Laboratory data

composition & method & linear thermal expansion coefficient [10⁻⁶/K] \\
\hline
Al2O3 (sapphire, average over crystal directions, 220 K) & experiment & 3.89 \\